compound, source, saturation magnetisation [T]
"Ni0.79Fe0.21 (film, approximate; about 80 wt% Ni, 20 wt% Fe)", measured, 1
"Mn3Ga (I4/mmm, film, D0_22, on MgO (001), 300 K)", measured, 0.188
"GdFe5 (P6/mmm, CaCu5 type, 0 K)", measured, 0.691
Fe3Co72P16B6Al3 (amorphous), measured, 0.628
"BaNi2Fe16O27 (W-type, 293 K)", measured, 0.415
"MnPt3 (Pm-3m, Cu3Au (L1_2) type, 293 K)", measured, 0.402
"Ni3Mn (aged for maximum atomic ordering, approximate value)", measured, 1.13
"Fe3O4 (film, inverse spinel, typical of evaporated or sputtered films)", measured, 0.503
"Co0.8Cr0.2 (P63/mmc, film, hcp, 220 nm film on Si, 298 K)", measured, 0.276
"Gd2.1Co16.8 (R-3m, Th2Zn17 type)", measured, 0.577
"Y3Fe5O12 (Ia-3d, garnet, 298 K)", measured, 0.163
Ni0.8Fe0.2, measured, 1.08
"Ni0.776Fe0.224 (quenched, nominal 78.5 wt% Ni)", measured, 1.07
"NiFe2O4 (Fd-3m, spinel, approximate value)", measured, 0.38
DyFeO3 (orthorhombically distorted perovskite), measured, 0.01281
"Ni0.7Cu0.3Fe1.9Mn0.02O4 (ceramic, quenched from 1150 C, bulk density 5.34 g/cm3, not porosity corrected, 298 K)", measured, 0.29